Measured properties

composition & method & superconducting temperature [K] \\
\hline
Fe0.29Co0.19Ni0.30Rh0.09Ir0.12Zr2 (I4/mcm, CuAl2 type) & experiment & 4.8 \\
HgBa2CuO4 (tetragonal, unspecified oxygen excess) & experiment & 94 \\
PdH (film, H implanted into Pd, maximum Tc, H/Pd about 1) & experiment & 8.8 \\
PdH & experiment & 9.1 \\
Rb2KC60 & experiment & 26 \\
PbMo6S8 (Chevrel) & experiment & 13.2 \\
HgBa2Ca2Cu3O8 (oxygen excess delta, unspecified; approximate) & experiment & 111 \\
Nb10Mo35Ru35Rh10Pd10 (P63/mmc, hcp) & experiment & 5.58 \\
Ti0.48Zr0.05Nb0.47 (as-cast) & experiment & 8.7 \\
Nb3Ge (Pm-3n, film, A15, approximate, sputtered at 1050 K, 90-100% A15 phase) & experiment & 20 \\
PdTe2.3 (P-3m1, C6) & experiment & 1.85 \\
Cu2.6Mo6Se8 (Chevrel) & experiment & 4.6 \\
Nb0.70Zr0.24Ti0.06N0.87 (Fm-3m, B1 (NaCl), onset; metal ratio nominal, N and C contents analysed) & experiment & 14.3 \\
Sn & experiment & 3.729 \\
Rh0.36Se0.64 (Pa-3, pyrite) & experiment & 6 \\
Tl2Ba2CuO5.996 (Tl-2201, tetragonal, sample with Tc 73 K) & experiment & 73 \\
In2Mo15Se19 (R-3c) & experiment & 1.5 \\
CaLaBaCu2.91Fe0.09O7 & experiment & 59 \\
AuBa2Ca2Cu3O9 & experiment & 30 \\
Sm2.75C60 (noncubic) & experiment & 8 \\
Bi2Sr2CaCu2O8 (80 K phase (2212), zero resistance, grown from Bi:Sr:Ca:Cu = 1.75:2:1:2 starting mixture) & experiment & 89 \\
Nb3Sn (polycrystal, A15, HIP sintered, nominal 25.4 at.% Sn) & experiment & 18 \\
Mo3Sb7 (at 0.2 kbar, agrees with ambient-pressure value) & experiment & 2.15 \\
La1.25Ba1.75Cu3O7.1 (tetragonal) & experiment & 88 \\
TlLaSrCuO5 (P4/mmm, ceramic, TlBa2CuO5 type, zero resistance, nominal composition) & experiment & 30 \\
Ta10Mo5W30Re35Ru20C18 (β-Mn type) & experiment & 5.32 \\
YBa2Cu3O7 (orthorhombic defect perovskite) & experiment & 93 \\
Tl2Ba2Ca3Cu4O12 (optimal Tc, nominal oxygen content) & experiment & 119 \\
Tl & experiment & 2.32 \\
PdBi2 (I4/mmm, β) & experiment & 4.8 \\
Mo0.08Ti0.92 (bcc, metastable) & experiment & 2.6 \\
B2Ca0.67Pt3 (B2BaPt3 type) & experiment & 1.57 \\